Sr2MgOsO6 (I4/m, rock-salt-ordered double perovskite) | experimental | unit cell a = 5.56 Å, c = 7.92 Å
CoU2F10(H2O)8 (monoclinic) | experimental | unit cell a = 11.07 Å, b = 7.1 Å, c = 8.81 Å
CaAlSiN3 (orthorhombic) | experimental | unit cell b = 5.64 Å
FeS (P-62c, troilite, 300 K) | experimental | unit cell a = 5.96 Å, c = 11.74 Å
YbGa2Se4 (orthorhombic, subcell) | experimental | unit cell a = 10.56 Å, b = 10.7 Å, c = 6.17 Å
PbU4O13(H2O)4 (richetite) | experimental | unit cell a = 20.81 Å, b = 12.06 Å, c = 16.3 Å
ZrSiO4 (I41/amd, zircon, synthetic) | experimental | unit cell a = 6.6 Å, c = 5.98 Å
MnPt (P4/mmm, L1_0) | experimental | unit cell a = 4 Å, c = 3.67 Å